Laboratory data

Q: What refractive index has been measured for ZnS (mid-range infrared, rounded)?
A: 2.2.

Task: give the experimental result for GaAs (at 870 nm, at band gap wavelength).
Answer: refractive index 3.6

Q: What refractive index has been measured for AgBr (at 589 nm)?
A: 2.3.

Task: give the experimental result for GaN (long-wavelength limit, n infinity).
Answer: refractive index 2.3

Q: What refractive index has been measured for Al2SiO5 (at 589 nm, sillimanite, middle principal value)?
A: 1.7.

Q: What refractive index has been measured for BaMg2LiAl3(SiO3)4(OH)8 (at 589 nm, balipholite, greatest principal value)?
A: 1.6.

Task: give the experimental result for MnFe2(PO4)2(OH)2(H2O)8 (at 589 nm, pseudolaueite, least principal value).
Answer: refractive index 1.6

Task: give the experimental result for NaYSiO4 (at 589 nm, in the basal plane).
Answer: refractive index 1.8

Q: What refractive index has been measured for SiO2 (amorphous, at 185.2 nm, fused silica, relative to air, 291 K)?
A: 1.6.

Task: give the experimental result for LiNbO3 (point group 3m, in the basal plane).
Answer: refractive index 2.3

Task: give the experimental result for NiSiF6(H2O)6 (at 486 nm, in the basal plane).
Answer: refractive index 1.4

Q: What refractive index has been measured for LiInS2 (at 650 nm, along b)?
A: 2.2.

Q: What refractive index has been measured for SiO2 (at 794.8 nm, quartz, relative to air, along c, 288 K)?
A: 1.5.

Task: give the experimental result for Ge (mean value).
Answer: refractive index 4

Task: give the experimental result for Mg6Al2(CO3)(OH)16(H2O)4 (P63/mmc, at 589 nm, manasseite, along c).
Answer: refractive index 1.5

Task: give the experimental result for AlAsO4(H2O)2 (at 589 nm, mansfieldite, least principal value).
Answer: refractive index 1.6

Q: What refractive index has been measured for V2O5 (film)?
A: 2.2.

Q: What refractive index has been measured for Pb (film, at 1800 nm, 293 K)?
A: 2.

Task: give the experimental result for MgO (Fm-3m, at 589 nm, periclase, 293 K).
Answer: refractive index 1.7

Q: What refractive index has been measured for Al(OH)3 (P21/c, at 589 nm, gibbsite, greatest principal value)?
A: 1.6.

Q: What refractive index has been measured for Fe2S4O15(H2O)9 (at 589 nm, rhomboclase, greatest principal value)?
A: 1.6.

Task: give the experimental result for KAlSi3O8 (at 480 nm, sanidine, greatest principal value).
Answer: refractive index 1.5

Task: give the experimental result for NaUF4 (least principal value).
Answer: refractive index 1.6

Task: give the experimental result for CuI (at 435.8 nm).
Answer: refractive index 2.6